Experimental results

TiC (polycrystal, near-stoichiometric, reaction-synthesised from shocked Ti+SiC+graphite at 1600 C) was studied experimentally, and its unit cell equals a = 4.33 Å.

SiC (84R) was studied experimentally, and its unit cell equals a = 3.07 Å, c = 211.12 Å.

As measured, TmCoAl (P63/mmc, MgZn2 type) is found to have a unit cell of a = 5.28 Å, c = 8.44 Å.

As measured, LiSr2ScB4O10 is found to have a unit cell of a = 12.54 Å, b = 5.22 Å, c = 13.63 Å.

As measured, LiCoMnO4 (spinel) is found to have a unit cell of a = 8.07 Å.

As measured, Fe3O4 (orthorhombic, Imcm, 78 K) is found to have a unit cell of a = 5.95 Å, c = 5.91 Å.

MgPt (P213, FeSi type (B20)) was studied experimentally, and its unit cell equals a = 4.86 Å.

As measured, N3P3Cl6 is found to have a unit cell of a = 14.15 Å, c = 6.19 Å.

As measured, Bi2Fe2Al2O9 is found to have a unit cell of a = 7.86 Å, b = 8.28 Å, c = 5.85 Å.

MnSeO4 (β, ZnSO4 type) was studied experimentally, and its unit cell equals a = 4.97 Å.

As measured, Ba0.5Ca0.2Sr0.3TiO3 (ceramic, cubic, 298 K) is found to have a unit cell of a = 3.94 Å.

Pr (P63/mmc, A3) was studied experimentally, and its unit cell equals a = 3.68 Å.

As measured, BaAl2Si2O8(H2O) (cymrite, true cell) is found to have a unit cell of a = 42.6 Å, c = 7.67 Å.

Cs (bcc, 0 K) was studied experimentally, and its unit cell equals a = 6.04 Å.

TmH2 (Fm-3m, β (fluorite), 300 K) was studied experimentally, and its unit cell equals a = 5.09 Å.

Cd3As2 (D5_9) was studied experimentally, and its unit cell equals a = 8.95 Å, c = 12.68 Å.

As measured, CuInGeSe4 (tetragonal) is found to have a unit cell of c = 11.11 Å.

La2LiGe6 (La2AlGe6 type) was studied experimentally, and its unit cell equals a = 8.36 Å, b = 8.86 Å, c = 10.85 Å.

As measured, PuB4O6(OH)2Cl is found to have a unit cell of a = 6.49 Å, b = 11.18 Å, c = 9.63 Å.

As measured, CoGa0.75Al1.25O4 (Fd-3m, spinel, quenched from 1073 K) is found to have a unit cell of a = 8.18 Å.

Li6BeF4ZrF8 (tetragonal cell) was studied experimentally, and its unit cell equals a = 6.57 Å, c = 18.62 Å.

As measured, AgF (Fm-3m, NaCl structure) is found to have a unit cell of a = 4.94 Å.

As measured, Cu5FeS4 (bornite, tetragonal) is found to have a unit cell of a = 10.94 Å, c = 21.88 Å.

As measured, RuO2 (P42/mnm, tetragonal, TiO2 type) is found to have a unit cell of a = 4.52 Å, c = 3.12 Å.

As measured, NpMo6S8 (R-3, rhombohedral, hexagonal axes) is found to have a unit cell of a = 9.11 Å, c = 11.46 Å.

As measured, Ca2MgSi2O7 (P-421m, åkermanite) is found to have a unit cell of a = 7.82 Å, c = 5.02 Å.

As measured, Mg (P63/mmc, hcp, 298 K) is found to have a unit cell of a = 3.2 Å, c = 5.2 Å.

CaFe3AlO7 (PS2 polysome, triclinic) was studied experimentally, and its unit cell equals a = 10.41 Å, b = 11.8 Å, c = 10.59 Å.

K0.5CrSe2 (approximately F5_1 type) was studied experimentally, and its unit cell equals a = 3.44 Å, c = 24.2 Å.

As measured, BaZrO3 (perovskite) is found to have a unit cell of a = 4.19 Å.

As measured, (Co(H2O)(NH3)5)2(S2O6)3(H2O)2 is found to have a unit cell of a = 13.54 Å, b = 15.82 Å, c = 6.59 Å.

As measured, YH0.22 (300 K) is found to have a unit cell of a = 3.66 Å, c = 5.79 Å.